Cu2SnTe3 (p-type, metallic, 298 K) | experimental | Seebeck coefficient 30 μV/K